formula & method & bond length [Å] \\
\hline
Cu(UO2)2(AsO4)2(H2O)8 (meta-zeunerite, shorter uranyl bond, for U-O) & experiment & 1.78 \\
Al(IO3)2NO3(H2O)6 (P321, for Al-O) & experiment & 1.887 \\